Measured properties

compound, source, monoclinic angle β [°]
"Er2Si2O7 (powder, type C (monoclinic))", measured, 101.7
"Nb7P4 (Nb7P4 type, mC44)", measured, 104.74